{"formula": "CdS (P63mc, greenockite, 298 K)", "source": "lab-measured", "elastic constant C11 [GPa]": 86.5}
{"formula": "Be (75 K)", "source": "lab-measured", "elastic constant C11 [GPa]": 299.4}
{"formula": "MgO(Al2O3)3.5 (spinel, 298 K)", "source": "lab-measured", "elastic constant C11 [GPa]": 303}
{"formula": "Ge (diamond cubic, n-type, 45 ohm cm, 298 K)", "source": "lab-measured", "elastic constant C11 [GPa]": 128.5}
{"formula": "CeIrIn5 (tetragonal, 295 K)", "source": "lab-measured", "elastic constant C11 [GPa]": 153.1}
{"formula": "ZnTe (cubic)", "source": "lab-measured", "elastic constant C11 [GPa]": 71.3}
{"formula": "RbF (Fm-3m, NaCl structure, adiabatic, 298 K)", "source": "lab-measured", "elastic constant C11 [GPa]": 55.25}
{"formula": "Ti0.7163Cr0.2837 (β, brine quenched, 298 K)", "source": "lab-measured", "elastic constant C11 [GPa]": 159.1}
{"formula": "PbMoO4 (I41/a, wulfenite, 298 K)", "source": "lab-measured", "elastic constant C11 [GPa]": 108}
{"formula": "KBr (Fm-3m, NaCl type)", "source": "lab-measured", "elastic constant C11 [GPa]": 35}
{"formula": "PbMg0.2367Nb0.4733Ti0.29O3 (constant field, poled crystal)", "source": "lab-measured", "elastic constant C11 [GPa]": 124}
{"formula": "Mn2SiO4 (300 K)", "source": "lab-measured", "elastic constant C11 [GPa]": 258.3}
{"formula": "HgS (cinnabar)", "source": "lab-measured", "elastic constant C11 [GPa]": 35.36}
{"formula": "Al2O3 (R-3c, corundum, adiabatic)", "source": "lab-measured", "elastic constant C11 [GPa]": 498}
{"formula": "CuZn (beta-brass, 298 K)", "source": "lab-measured", "elastic constant C11 [GPa]": 127.9}
{"formula": "Se (trigonal, 298 K)", "source": "lab-measured", "elastic constant C11 [GPa]": 19.8}
{"formula": "NH4H2PO4 (293 K)", "source": "lab-measured", "elastic constant C11 [GPa]": 68.9}
{"formula": "Ni2MnGa (Fm-3m, L2_1 austenite, near-stoichiometric, 300 K)", "source": "lab-measured", "elastic constant C11 [GPa]": 136}
{"formula": "GaN (P63mc, wurtzite, 300 K)", "source": "lab-measured", "elastic constant C11 [GPa]": 373}
{"formula": "LiNbO3 (constant field)", "source": "lab-measured", "elastic constant C11 [GPa]": 198.86}
{"formula": "ZnS (cubic, adiabatic, 298 K)", "source": "lab-measured", "elastic constant C11 [GPa]": 98}
{"formula": "MgAl2O4 (Fd-3m, spinel)", "source": "lab-measured", "elastic constant C11 [GPa]": 292.2}
{"formula": "InP (cubic, 298 K)", "source": "lab-measured", "elastic constant C11 [GPa]": 102.2}
{"formula": "MgSiO3 (orthorhombic perovskite, orthorhombic axes, Pbnm setting, 298 K)", "source": "lab-measured", "elastic constant C11 [GPa]": 515}